Values from experiment

La0.7Sr0.3MnO3 (film, strained epitaxial film on SrTiO3(001), with oxide islands and Ruddlesden-Popper inclusions) was studied experimentally, and its Curie temperature equals 360 K.

Rb(Zn0.75Li0.20Mn0.05)4As3 (P4/mmm, polycrystal, nominal composition, approximate, from M(T) at 500 Oe) was studied experimentally, and its Curie temperature equals 19 K.